- Ni (unmagnetized, hard, 293 K): longitudinal speed of sound (measured) 5814 m/s
- ZnO (P63mc, film, wurtzite): longitudinal speed of sound (measured) 6350 m/s
- CaSO4(H2O)2 (gypsum, average for the mineral): longitudinal speed of sound (measured) 5200 m/s
- Cu (Fm-3m, fcc): longitudinal speed of sound (measured) 4760 m/s
- TiSe2 (P-3m1, trigonal, hexagonal reciprocal-space direction, along [110]): longitudinal speed of sound (measured) 4800 m/s
- UO2: longitudinal speed of sound (measured) 5552.7 m/s
- Al: longitudinal speed of sound (measured) 6350 m/s
- Ni: longitudinal speed of sound (measured) 6000 m/s
- SiO2 (along x axis, along a): longitudinal speed of sound (measured) 5750 m/s
- Pb0.96Mn0.04Te: longitudinal speed of sound (measured) 2798 m/s
- MgAl2O4 (Fd-3m, spinel, average value): longitudinal speed of sound (measured) 9700 m/s
- Pt (fcc): longitudinal speed of sound (measured) 4075 m/s
- TiO2 (P42/mnm, rutile, from elastic constants and density, along [100]): longitudinal speed of sound (measured) 8014 m/s
- LiNbO3 (piezoelectric thickness mode, along c): longitudinal speed of sound (measured) 7316 m/s
- Al: longitudinal speed of sound (measured) 6320 m/s
- AlN (film, sputtered c-axis normal polycrystalline film, in the basal plane): longitudinal speed of sound (measured) 10500 m/s
- YS (Fm-3m, polycrystal, NaCl type): longitudinal speed of sound (measured) 5794 m/s
- SN (along [10-2]): longitudinal speed of sound (measured) 3200 m/s
- Ca3TaGa3Si2O14 (langasite type, along a): longitudinal speed of sound (measured) 5481 m/s
- LiNbO3 (R3c, congruent composition, along Y): longitudinal speed of sound (measured) 6883.2 m/s
- Ca3TaGa3Si2O14 (langasite type, along c): longitudinal speed of sound (measured) 7140 m/s
- BaTiO3 (ceramic, poled ceramic, along poling axis, constant D (piezoelectrically stiffened), along c, 298 K): longitudinal speed of sound (measured) 5470 m/s
- Ca: longitudinal speed of sound (measured) 4180 m/s
- BN (F-43m, polycrystal, cubic, sintered single-phase compact): longitudinal speed of sound (measured) 16365 m/s